Measured properties

compound, source, thermal conductivity [W/(m K)]
Ge (diamond), experimental, 59
W2C (hexagonal densely packed), experimental, 30
"Al (typical value, moderate temperatures)", experimental, 222
"Si3N4 (ceramic, commercial dense grade N600, 373 K)", experimental, 18
"Al2O3 (R-3c, α (corundum), 773 K)", experimental, 10
Os (600 K), experimental, 85
"TlGaTe2 (I4/mcm, TlSe type)", experimental, 0.5
"ZrB2 (ceramic, >97% dense, about 99.1 at% pure, 1416 K)", experimental, 91
"K2Ti6O13 (ceramic, 2.2% porosity, 300 K)", experimental, 3.5
In (280 K), experimental, 81
Al (273 K), experimental, 226
"YBa2Cu3O7 (melt-textured, in the basal plane, 110 K)", experimental, 21